formula, source, density [g/cm³]
"MgCO3 (R-3c, magnesite, given as specific gravity)", lab-measured, 3
"K4Sn2Se6 (triclinic, calculated from X-ray cell)", lab-measured, 3.53